Values from experiment

CePt (Cmcm, CrB type) by measurement -> Curie-Weiss temperature -16 K
CoCl2(H2O)6 by measurement -> Curie-Weiss temperature -3.3 K
GdCu (Pm-3m, CsCl) by measurement -> Curie-Weiss temperature -70 K
Np3As4 (I-43d, Th3P4 type) by measurement -> Curie-Weiss temperature 83 K
Pb0.978Mn0.022Te (Curie-Weiss fit with diamagnetic host term) by measurement -> Curie-Weiss temperature -1.2 K
MnCrAlO4 (Fd-3m, spinel) by measurement -> Curie-Weiss temperature -250 K
NiCl2 (R-3m, CdCl2 type) by measurement -> Curie-Weiss temperature 68.2 K
NiTiO3 (R-3, ilmenite) by measurement -> Curie-Weiss temperature -13 K
EuPb3 (Pm-3m, AuCu3 type) by measurement -> Curie-Weiss temperature -47 K
PuRh2 (Fd-3m, cubic Laves phase (MgCu2 type)) by measurement -> Curie-Weiss temperature -49 K
LaTi0.3Co0.7O3 by measurement -> Curie-Weiss temperature -148 K
V2O3 (fit above the metal-insulator transition) by measurement -> Curie-Weiss temperature -600 K